Laboratory data

## Mg3N2 (Ia-3, 298 K)
Experimental results
formation enthalpy: -461.1 kJ/mol

## NaH (298.15 K)
Experimental results
formation enthalpy: -56.275 kJ/mol

## LiBr (298 K)
Experimental results
formation enthalpy: -350.52 kJ/mol

## V6O13
Experimental results
formation enthalpy: -4455 kJ/mol

## Re3Cl9 (hexagonal, 298 K)
Experimental results
formation enthalpy: -789 kJ/mol

## As2O5 (298 K)
Experimental results
formation enthalpy: -927.04 kJ/mol

## XeF6 (I)
Experimental results
formation enthalpy: -338.2 kJ/mol

## WO3
Experimental results
formation enthalpy: -843.5 kJ/mol

## CuSO4 (orthorhombic, 298 K)
Experimental results
formation enthalpy: -769.9 kJ/mol

## AlN (hexagonal, 298 K)
Experimental results
formation enthalpy: -318 kJ/mol

## AlBr3 (monoclinic, 298.15 K)
Experimental results
formation enthalpy: -514 kJ/mol

## NaPO3 (rhomb, 298 K)
Experimental results
formation enthalpy: -1220.1 kJ/mol

## AlSb (298 K)
Experimental results
formation enthalpy: -50.4 kJ/mol

## CeC2 (tetragonal, 298 K)
Experimental results
formation enthalpy: -97.1 kJ/mol

## WC (P-6m2, WC-type (Bh), 298 K)
Experimental results
formation enthalpy: -40.5 kJ/mol

## NH4N(NO2)2 (solid)
Experimental results
formation enthalpy: -150.6 kJ/mol

## CoAs2
Experimental results
formation enthalpy: -92.1 kJ/mol

## Na2O (Fm-3m, CaF2 type, 298 K)
Experimental results
formation enthalpy: -421.3 kJ/mol

## B2O3 (298 K)
Experimental results
formation enthalpy: -1263.6 kJ/mol

## MnO
Experimental results
formation enthalpy: -383 kJ/mol

## GaP (from red phosphorus)
Experimental results
formation enthalpy: -103.8 kJ/mol

## NH4ScF4 (298 K)
Experimental results
formation enthalpy: -2163 kJ/mol

## Hg2Na5
Experimental results
formation enthalpy: -93.8 kJ/mol

## NiF2 (tetragonal, 298 K)
Experimental results
formation enthalpy: -657 kJ/mol

## WC (298 K)
Experimental results
formation enthalpy: -38 kJ/mol

## BaSe (powder, 298.15 K)
Experimental results
formation enthalpy: -378.7 kJ/mol

## GaF3 (R-3c, 298.15 K)
Experimental results
formation enthalpy: -1174.9 kJ/mol

## ZrI4
Experimental results
formation enthalpy: -489.9 kJ/mol

## Fe(NO3)3(H2O)9 (298 K)
Experimental results
formation enthalpy: -3285.3 kJ/mol

## XeF4 (solid, 298.15 K)
Experimental results
formation enthalpy: -267.1 kJ/mol

## Fe3Si (298 K)
Experimental results
formation enthalpy: -103 kJ/mol

## Al2S3 (298 K)
Experimental results
formation enthalpy: -651 kJ/mol